Reported measurements

compound & method & heat of adsorption [kcal/mol] \\
\hline
Ni ((110) face, initial, zero coverage, for CO) & experiment & 30 \\
CsCl (Pm-3m, CsCl type, van der Waals (physical) adsorption, for Ar) & experiment & 3.6 \\
Ni (metal-hydrogen bond energy, per H atom relative to free atoms, for H) & experiment & 67 \\
W (chemisorption, per mole of O2, for O2) & experiment & 194 \\
W (polycrystal, desorption activation energy, state 1, for Cd) & experiment & 41 \\
Ni ((110) face, for CO) & experiment & 30 \\
MnO (initial heat, fast chemisorption, for CO) & experiment & 64.4 \\
C (powder, graphite, graphitized carbon black Sterling FTG, isosteric, zero coverage, for C5H12) & experiment & 8.88 \\
W ((110) face, bcc, for CO) & experiment & 27 \\
CoO (initial heat, instantaneous reversible adsorption, for N2O) & experiment & 13 \\
Ni ((111) face, for H2, 298 K) & experiment & 22.7 \\
W (desorption energy, most strongly bound beta3 state, for CO) & experiment & 100 \\
Ni ((111) face, zero coverage, for CO, 298 K) & experiment & 26.5 \\
Fe (zero-coverage limit, film or filament, for CO, 298 K) & experiment & 46 \\
Ir (per O atom relative to free atom, averaged, densest face, for O) & experiment & 92 \\
Ge (film, evaporated film, initial heat, for O2, 298 K) & experiment & 132 \\